Laboratory data

- SiO2 (α-quartz, 298 K): unit cell (measured) a = 4.91 Å, c = 5.41 Å
- CrSbO4 (P42/mnm, rutile type): unit cell (measured) a = 4.59 Å, c = 3.05 Å
- Ba(Tb0.5Nb0.5)O3 (perovskite): unit cell (measured) a = 4.23 Å
- Be2Ti (Fd-3m, C15): unit cell (measured) a = 6.45 Å